## Cu (electron irradiated, for Cu)
Measured results
Frenkel pair formation energy: 5.4 eV

## AgI (β, for Ag)
Measured results
Frenkel pair formation energy: 0.69 eV

## Al (after neutron irradiation, from stored energy per resistivity recovery, for Al)
Measured results
Frenkel pair formation energy: 4.3 eV

## AgBr (Fm-3m, sodium chloride structure, cation Frenkel pair, enthalpy, for Ag)
Measured results
Frenkel pair formation energy: 1.2 eV